Reported measurements

Ba8Si46 (clathrate, to amorphous phase, irreversible) | experimental | transition pressure 40 GPa
CO2 (I, to orthorhombic phase III, approximate consensus of experiments) | experimental | transition pressure 12 GPa
SiO2 (quartz, to coesite, friction-corrected, talc-glass-alsimag cell, 1273 K) | experimental | transition pressure 3.3 GPa
S (to metallic state) | experimental | transition pressure 95 GPa
Sn (I41/amd, beta-tin, to bct structure) | experimental | transition pressure 9.5 GPa
MgSiO3 (ilmenite, to perovskite, 1300 to 1700 K) | experimental | transition pressure 25 GPa
La (La-IV, hR24, to La-V, fcc, 298 K) | experimental | transition pressure 60 GPa
Ca (Im-3m, bcc, to simple cubic, 298 K) | experimental | transition pressure 32 GPa
Ho (hR9, to hP4) | experimental | transition pressure 20 GPa
CuI (323 K) | experimental | transition pressure 1.4 GPa
BaCO3 (Pnma, witherite, to post-aragonite phase, postulated P2122, 298 K) | experimental | transition pressure 8 GPa
NaF (Fm-3m, NaCl type, to CsCl type) | experimental | transition pressure 27 GPa
GaAs (F-43m, zincblende, to orthorhombic GaAs-II, approximate, hydrostatic, on upstroke) | experimental | transition pressure 18 GPa
Mo4O11 (η, to η' (P2_1) high-pressure phase, 295 K) | experimental | transition pressure 3.5 GPa
ScF3 (cubic, to rhombohedral) | experimental | transition pressure 0.6 GPa
V (bcc, to rhombohedral, under shock compression) | experimental | transition pressure 60 GPa
AlCoCrFeNi (Pm-3m, B2, onset on compression, to a highly distorted unresolved structure, 298 K) | experimental | transition pressure 18 GPa
SnTe (Fm-3m, β, rock-salt, to orthorhombic γ-SnTe, approximate) | experimental | transition pressure 2 GPa
CdAl2Se4 (I-4, defect chalcopyrite, to disordered NaCl-type structure) | experimental | transition pressure 9.1 GPa
HgS (Fm-3m, NaCl, to HgS-III, distorted NaCl, possibly Cmcm) | experimental | transition pressure 52 GPa
Fe (α, to ε-Fe, under shock compression) | experimental | transition pressure 13 GPa
RbI | experimental | transition pressure 0.4 GPa
NaClO3 (between phases III and IV, 408 K) | experimental | transition pressure 3.5 GPa
Mg2SiO4 (γ (spinel), decomposes to perovskite + periclase, 1873 K) | experimental | transition pressure 23 GPa
K (Im-3m, α (bcc, W type), to β, fcc Cu type) | experimental | transition pressure 12 GPa
CoF2 (P42/mnm, rutile, to fluorite type, Co coordination 6 to 8, within a transition sequence) | experimental | transition pressure 15 GPa
Si3N4 (ceramic, β, to cubic spinel, onset under shock compression) | experimental | transition pressure 36 GPa
Ca0.99Mg0.92Fe0.08Mn0.01(CO3)2 (R-3, dolomite, to dolomite II) | experimental | transition pressure 17 GPa
N2O4 (β, to ionic NO+NO3- (nitrosonium nitrate), reaction on compression) | experimental | transition pressure 2 GPa
K (Im-3m, bcc, to fcc, 298 K) | experimental | transition pressure 12 GPa
EuTe (Fm-3m, NaCl type, to CsCl structure, approximate) | experimental | transition pressure 11 GPa
Si (Si-VI, to hcp structure) | experimental | transition pressure 40 GPa